composition, source, unit cell
"YAsO4 (I41/amd, zircon)", measured, "a = 7.044 Å, c = 6.248 Å"
MnTe (NiAs type), measured, "a = 4.132 Å, c = 6.712 Å"
"FeS (superstructure of NiAs type, 298 K)", measured, c = 11.76 Å
"CdPd (P4/mmm, L1_0 (AuCu type))", measured, "a = 4.31 Å, c = 3.65 Å"
AlN, measured, a = 3.12 Å
FeOOH (goethite (alpha)), measured, "a = 4.596 Å, b = 9.957 Å, c = 3.021 Å"
"Ta44Mn30Al12C14 (Fd-3m, eta (filled Ti2Ni type))", measured, a = 11.58 Å
FeH2P3O10(H2O) (C2/c setting), measured, "a = 12.076 Å, b = 8.443 Å, c = 9.352 Å"
"Co0.75Fe2.25O4 (Fd-3m, spinel)", measured, a = 8.36 Å
"Sm5(SiO4)3O (P63/m, apatite type)", measured, "a = 9.496 Å, c = 7.036 Å"
"LaLiTiO4 (P4/nmm, Ruddlesden-Popper type)", measured, "a = 3.772 Å, c = 12.083 Å"
"NaK3FeCl6 (R-3c, rinneite)", measured, c = 13.84 Å
"NpO2 (Fm-3m, fluorite)", measured, a = 5.436 Å
"Au3Cd (α1, fc tetragonal)", measured, "a = 4.116 Å, c = 4.137 Å"
Ca10(VO4)6Cl2 (apatite), measured, a = 10.16 Å
"Cu(UO2)2(AsO4)2(H2O)12 (P4/nnc, zeunerite)", measured, "a = 7.18 Å, c = 21.06 Å"